Values from experiment

[measured] Bi (R-3m, α-As type): transverse speed of sound = 1140 m/s